Experimental results

FeHo6Sb2 (powder, Fe2P type) by measurement -> unit cell a = 8.14 Å, c = 4.135 Å
BN (hexagonal) by measurement -> unit cell a = 2.5 Å, c = 6.65 Å
LiAl5Si3O10(OH)8 (cookeite) by measurement -> unit cell a = 5.14 Å, b = 8.9 Å, c = 14.15 Å
Ba2U2O7 (monoclinic deformed pyrochlore) by measurement -> unit cell a = 11.56 Å, b = 11.56 Å, c = 11.31 Å
K3Na(UO2)(CO3)3(H2O) (P-62c, grimselite, some Na on the K site) by measurement -> unit cell a = 9.251 Å, c = 8.179 Å
Cu3(PO4)2 (triclinic cell) by measurement -> unit cell a = 4.854 Å, b = 5.286 Å, c = 6.182 Å
NaBSi2O6(H2O) (searlesite) by measurement -> unit cell a = 7.972 Å, b = 7.052 Å, c = 4.9 Å
Yb3Fe5O12 by measurement -> unit cell a = 12.301 Å
CaCl2(H2O)6 (antarcticite) by measurement -> unit cell a = 7.89 Å, c = 3.95 Å
Li3Fe2(PO4)3 (β, high-temperature phase, c unique axis) by measurement -> unit cell a = 8.588 Å, b = 12.112 Å, c = 8.638 Å
Rb2LiLuCl6 (Fm-3m, elpasolite (cubic K2NaAlF6 type)) by measurement -> unit cell a = 10.269 Å
BaY0.5Re0.5O3 (Fm-3m, (NH4)3FeF6 type) by measurement -> unit cell a = 8.372 Å
YMn2O5 by measurement -> unit cell a = 7.28 Å, b = 8.5 Å, c = 5.69 Å
Ag2S (β, cubic) by measurement -> unit cell a = 4.88 Å
LaOF (P-421m) by measurement -> unit cell a = 4.091 Å, c = 5.837 Å
NaH (Fm-3m, NaCl type) by measurement -> unit cell a = 4.879 Å